Laboratory data

CdSe (film, near-IR) | measured | refractive index 2.45
LiB3O5 (Pna21, at 1079 nm, biaxial crystal) | measured | refractive index 1.6053
K2NbF7 (at 589 nm, least principal value) | measured | refractive index 1.437
GeO2 (at 589 nm, quartz type, hexagonal, in the basal plane) | measured | refractive index 1.695
PbCl2 (at 589 nm, cotunnite, greatest principal value) | measured | refractive index 2.26
Na2SiO3 (solid, 298 K) | measured | refractive index 1.52
K2CrO4 (at 589 nm, rhombic) | measured | refractive index 1.74
BaSO4 (at 589 nm, barite, mean refractive index of birefringent crystal) | measured | refractive index 1.64
MgCO3 (R-3c, at 589 nm, magnesite, least principal value) | measured | refractive index 1.509
BeMg3Al8O16 (at 589 nm, taaffeite, natural red gem, Cr-bearing, along c) | measured | refractive index 1.717
Zn2GeO4 (at 589 nm, hexagonal, in the basal plane) | measured | refractive index 1.769
LiF (W-doped) | measured | refractive index 1.4